Experimental results

As measured, CaB6 (Pm-3m) is found to have a unit cell of a = 4.151 Å.
As measured, BN (cubic) is found to have a unit cell of a = 3.62 Å.
YbRu3B2 (P6/mmm, hexagonal CeCo3B2 type) was studied experimentally, and its unit cell equals a = 5.454 Å.
As measured, NaMnF4(H2O)3 is found to have a unit cell of a = 16.381 Å, b = 6.676 Å, c = 11.303 Å.
CaAl2Si2O8 (anorthite) was studied experimentally, and its unit cell equals a = 8.177 Å, b = 12.877 Å, c = 14.169 Å.
As measured, Ba2CaMgAl2F14 (usovite) is found to have a unit cell of a = 13.565 Å, b = 5.2 Å, c = 14.557 Å.
NbBa2PrCu2O7.95 (TaBa2LaCu2O8 type, 298 K) was studied experimentally, and its unit cell equals a = 3.95 Å, c = 11.947 Å.
PbAgSb3S6 (andorite) was studied experimentally, and its unit cell equals a = 12.98 Å, b = 19.15 Å.